formula, source, refractive index
"Ca3Al2(SiO4)3 (at 589 nm, grossular, tsavorite gem variety)", measured, 1.7
"Ca2B6O11(H2O)5 (at 486 nm, colemanite, middle principal value)", measured, 1.6
"SrTiO3 (at 589 nm, fabulite)", measured, 2.4
"CaTiOSiO4 (at 589 nm, titanite, natural, 40.89% TiO2, no Fe2O3 or Al2O3, greatest principal value)", measured, 2.1
"Mg5Si6O17(H2O)4 (at 589 nm, spadaite, single listed index)", measured, 1.5
"Pb2(UO2)3(AsO4)2(OH)4(H2O)3 (at 589 nm, hugelite, least principal value)", measured, 1.9
"PbSO4 (at 656.3 nm, anglesite, C line, least principal value, 293 K)", measured, 1.9
"Ca8(B6O11)3Cl4(H2O)4 (at 589 nm, hilgardite, middle principal value)", measured, 1.6
"(NH4)2SiF6 (Fm-3m, at 589 nm, cryptohalite, artificial material)", measured, 1.4
"Hg2OCl (at 671 nm, least principal value)", measured, 2.4
"Mg3F2SiO4 (at 589 nm, middle principal value)", measured, 1.6
"Mg2SiO4 (Pnma, at 589 nm, forsterite, least principal value)", measured, 1.6
"KH2AsO4 (at 486.1 nm, along c)", measured, 1.5
"Ca4Al2Fe2O10 (at 589 nm, brownmillerite, least principal value)", measured, 2
"SrTiO3 (at 5303.4 nm, cubic)", measured, 2.1
"SrF2 (at 10000 nm, cubic)", measured, 1.4